Take the band gap of manganous fluoride to be about 9.0 eV. The band gap in magnesium fluoride amounts to 12.2 eV.